Experimental results

- NdFe10SiC0.5 (I41/amd, powder, BaCd11 type, 4.2 K): saturation moment per atom (experimental) 1.4 μB
- NpOs2 (Laves): saturation moment per atom (experimental) 0.13 μB
- AmFe2 (Fd-3m, cubic Laves phase (MgCu2 type)): saturation moment per atom (experimental) 1.04 μB
- Fe (bcc ferrite (α)): saturation moment per atom (experimental) 2.22 μB